Laboratory data

InSb (F-43m, zincblende) | measured | hardness 230 kgf/mm²
Si (Fd-3m, diamond) | measured | hardness 1370 kgf/mm²
TiN (film, hard coating) | measured | hardness 2500 kgf/mm²
TiC (film, hard coating) | measured | hardness 2900 kgf/mm²
C (Fd-3m, diamond) | measured | hardness 10000 kgf/mm²